formula	thermal conductivity (lab-measured) [W/(m K)]
Si (film, polycrystalline silicon, reduced by grain boundaries)	24